{"formula": "YbCu4.5 (polycrystal, from data below room temperature, for Yb)", "source": "measured", "effective paramagnetic moment [μB]": 4.2}
{"formula": "CeAl3 (high-temperature Curie-Weiss fit, for Ce)", "source": "measured", "effective paramagnetic moment [μB]": 2.6}
{"formula": "HoNi2B2C (for Ho, along c, 10 to 350 K)", "source": "measured", "effective paramagnetic moment [μB]": 10}
{"formula": "UNi2Si2 (I4/mmm, ThCr2Si2 type, for U, in the basal plane)", "source": "measured", "effective paramagnetic moment [μB]": 3.5}
{"formula": "CrTe (P63/mmc, NiAs type, approximate, for Cr)", "source": "measured", "effective paramagnetic moment [μB]": 4}
{"formula": "OsI2 (amorphous, X-ray amorphous powder, for Os)", "source": "measured", "effective paramagnetic moment [μB]": 0.8}
{"formula": "Li3NiZnBiO6 (polycrystal, for Ni)", "source": "measured", "effective paramagnetic moment [μB]": 2.9}
{"formula": "CeFe2Al10 (Cmcm, polycrystal, YbFe2Al10 type, modified Curie-Weiss fit above 100 K, for Ce)", "source": "measured", "effective paramagnetic moment [μB]": 2.3}
{"formula": "CoO1.67 (powder, mixture of P3 and O1 polytypes, metastable, for Co, 150 to 320 K)", "source": "measured", "effective paramagnetic moment [μB]": 1.7}
{"formula": "RbMnF3 (for Mn)", "source": "measured", "effective paramagnetic moment [μB]": 6}
{"formula": "Tb0.4Dy0.6Al2 (average per rare-earth atom)", "source": "measured", "effective paramagnetic moment [μB]": 10}
{"formula": "TbNiSb (for Tb)", "source": "measured", "effective paramagnetic moment [μB]": 10}
{"formula": "Co0.8Ni0.2As3 (Im-3, skutterudite, for Ni)", "source": "measured", "effective paramagnetic moment [μB]": 0.8}
{"formula": "Co0.503Mg0.497Al2O4 (Fd-3m, spinel, sintered at 1100 C, quenched from 700 C, for Co)", "source": "measured", "effective paramagnetic moment [μB]": 4.3}
{"formula": "Cu0.99918Mn0.00082 (annealed, quenched-melt ingot, for Mn)", "source": "measured", "effective paramagnetic moment [μB]": 5.1}
{"formula": "ErRh2Si2 (for Er)", "source": "measured", "effective paramagnetic moment [μB]": 9.4}